As measured, CsMnF4 (powder, for Mn) is found to have an ordered moment of 4.04 μB. As measured, SrFeO3 (perovskite, helical spin structure, for Fe, 77 K) is found to have an ordered moment of 2.7 μB.